## Nd2(OH)4SO4(H2O)2 (powder)
Experimental results
monoclinic angle β: 90 °

## Mn2(AsO4)(OH) (sarkinite)
Experimental results
monoclinic angle β: 109 °